Reported measurements

According to lab measurements, NaCl (high-temperature region, for Na) has an activation energy of diffusion of 1.8 eV.
In the laboratory, SiC (for B) shows an activation energy of diffusion of 5.6 eV.